formula & method & unit cell \\
\hline
UAlCo (P-62m, Fe2P type) & experiment & a = 6.686 Å \\
TaN0.9 (P-6m2, δ, WC type) & experiment & a = 2.938 Å, c = 2.883 Å \\
Cu2MnSiTe4 (tetragonal) & experiment & a = 5.983 Å, c = 11.724 Å \\
NiCr2O4 (powder, nichromite, cubic) & experiment & a = 8.319 Å \\
Mg12Nd (β body-centred tetragonal, incoherent precipitates in Mg alloy) & experiment & c = 5.93 Å \\
Ta2C (P-3m1, CdI2 type (C6)) & experiment & a = 3.1 Å, c = 4.94 Å \\
SrSn2.05Pb0.95 (P63/mmc, PuAl3 type) & experiment & a = 6.97 Å, c = 16.755 Å \\
Fe2W (hP12) & experiment & a = 4.75 Å \\
ZnK4(P3O9)2(H2O)6 (first reported as tetrahydrate, later identified as hexahydrate) & experiment & a = 12.444 Å, b = 10.978 Å, c = 9.624 Å \\
HgGa2Te4 (F-43m, α) & experiment & a = 6.01 Å \\
Fe2B (I4/mcm, film, boride layer on iron, 80 um depth) & experiment & a = 5.13 Å \\
TiO2 (I41/amd, anatase) & experiment & a = 3.78 Å, c = 9.49 Å \\
Ba(NO2)2(H2O) (P61) & experiment & a = 7.083 Å, c = 17.967 Å \\
Ca10.5(P0.6V0.4O4)7 (R3c, powder, whitlockite-type) & experiment & a = 10.525 Å, c = 37.449 Å \\
WCl6 (P-3m1) & experiment & a = 10.511 Å, c = 5.757 Å \\
Pa (I4/mmm, Pa type (Aa), tetragonal) & experiment & a = 3.94 Å, c = 3.244 Å \\
Y2Cu2O5 & experiment & a = 10.805 Å, b = 3.496 Å, c = 12.461 Å \\
LiPN2 (I-42d, chalcopyrite) & experiment & a = 4.567 Å, c = 7.14 Å \\
YBa2Cu3O7 (powder, 18O gas-phase exchanged, 53 h at 950 C, near full oxygenation) & experiment & a = 3.823 Å, b = 3.888 Å, c = 11.679 Å \\
Na4GeS4 (monoclinic) & experiment & a = 10.982 Å, b = 29.652 Å, c = 20.039 Å \\
Ca5(PO4)3Cl (chlorapatite, hexagonal (pseudohexagonal) cell; true temperature possibly slightly lower, 817 K) & experiment & a = 9.668 Å, c = 6.823 Å \\
Ga0.34In0.66As (300 K) & experiment & a = 5.92 Å \\
Np (γ, bcc, phase stable from 577 to 637 C) & experiment & a = 3.518 Å \\
Al2OSiO4 (sillimanite) & experiment & a = 7.484 Å, b = 7.673 Å, c = 5.771 Å \\